Experimental results

Experiments find that NaPO3(H2O)2 (at 589 nm, uniaxial, in the basal plane) has a refractive index of 1.441.